Laboratory data

Q: What hardness has been measured for WC?
A: 1900 kgf/mm².

Task: give the experimental result for Ge (Fd-3m, diamond).
Answer: hardness 1000 kgf/mm²